Measured properties

## Ti3SiC2 (312 MAX phase, along c)
Experimental results
linear thermal expansion coefficient: 9.3 10⁻⁶/K

## Al (sheet)
Experimental results
linear thermal expansion coefficient: 23 10⁻⁶/K

## LaGe2 (polycrystal, 273 to 1073 K)
Experimental results
linear thermal expansion coefficient: 8.9 10⁻⁶/K

## PrSn3 (75 K)
Experimental results
linear thermal expansion coefficient: 12 10⁻⁶/K